Laboratory data

Y2WO6 (monoclinic, Nd2WO6 type, high-temperature form stabilised by about 5 mol% ThO2) by measurement -> monoclinic angle β 110 °
Ca2B2O5(H2O) by measurement -> monoclinic angle β 93 °
PuPO4 (powder, monazite, 298 K) by measurement -> monoclinic angle β 104 °
Tl2PbSiS4 (monoclinic) by measurement -> monoclinic angle β 94 °
KHCO3 (kalicinite) by measurement -> monoclinic angle β 104 °
Sr2CrSbO6 (double perovskite) by measurement -> monoclinic angle β 90 °
Mg(NH3)6(ClO4)2 by measurement -> monoclinic angle β 94 °
Na0.33V2O5 (β) by measurement -> monoclinic angle β 110 °
Ba(BrO3)2(H2O) by measurement -> monoclinic angle β 93 °
BaSn2S3 (monoclinic) by measurement -> monoclinic angle β 108 °
KInSi1.32Sn0.68Se6 (monoclinic) by measurement -> monoclinic angle β 107 °
HfS3 by measurement -> monoclinic angle β 97 °
ZnWO4 by measurement -> monoclinic angle β 91 °
Ag1.75InSb5.75Se11 (monoclinic, 153 K) by measurement -> monoclinic angle β 106 °
PbTeO3 (monoclinic) by measurement -> monoclinic angle β 106 °
Mg2Al4Si3O10(OH)8 (sudoite) by measurement -> monoclinic angle β 94 °